Values from experiment

As measured, Ba2NaNb5O15 (effective value for high-frequency thickness-mode transducer, along b) is found to have a static permittivity of 227.

Sr(N3)2 was studied experimentally, and its static permittivity equals 8.3.

As measured, Pb(Mg0.33333Nb0.66667)O3 (film, sol-gel thin film, at 1 kHz, along [111]) is found to have a static permittivity of 2200.

NaCl (low frequency) was studied experimentally, and its static permittivity equals 5.6.

Zn2Ti0.5Zr0.5O4 (β) was studied experimentally, and its static permittivity equals 30.

SbSI (288 K) was studied experimentally, and its static permittivity equals 3000.

As measured, BaTiO3 (component relevant to r42 = r51) is found to have a static permittivity of 4300.

As measured, Be3Al2Si6O18 (beryl, at radio frequencies, in the basal plane) is found to have a static permittivity of 6.6.

As measured, Ca5Ta2TiO12 (ceramic, at 4.2 GHz) is found to have a static permittivity of 38.

As measured, H2O (ice, low-frequency limit, from Curie-Weiss fit, along c, 273 K) is found to have a static permittivity of 106.

As measured, Al2O3 (film, electrolytic capacitor dielectric) is found to have a static permittivity of 7.

As measured, YAlO3 (microwave) is found to have a static permittivity of 16.

BaCO3 (witherite, at about 100 MHz, along b) was studied experimentally, and its static permittivity equals 7.5.

CeO2 (ceramic, at microwave frequency) was studied experimentally, and its static permittivity equals 24.

As measured, TiO2 (P42/mnm, powder, rutile, average over crystal directions) is found to have a static permittivity of 114.

LiNbO3 (trigonal, along a, 298 K) was studied experimentally, and its static permittivity equals 85.